Measured properties

Ge (shallow donor, for P) by measurement -> defect level below the conduction band 0.012 eV
Si (Er and O co-implanted epitaxial Si, for Er-O complex) by measurement -> defect level below the conduction band 0.15 eV
Si (proton-irradiated n-type, annealed at 250 K, for Cs-Ci pair (substitutional and interstitial carbon)) by measurement -> defect level below the conduction band 0.18 eV
Si (acceptor, A-center, for vacancy-oxygen complex) by measurement -> defect level below the conduction band 0.16 eV